Laboratory data

| formula | vacancy formation energy [kJ/mol], lab-measured |
|---|---|
| Ni (Fm-3m, fcc) | 172 |